Table 6. Band gap of some solids
Material	E_g (eV)
ReSi₂	0.13
ReSi	0
Ta₂Re₃	0
Zr₅Re₂₄	0